Experimental results

Experiment gives Mo (high-temperature value, T > theta/5, calorimetric) a Debye temperature of 380 K.
Experiments find that Te (hexagonal, 300 K) has a Debye temperature of 129 K.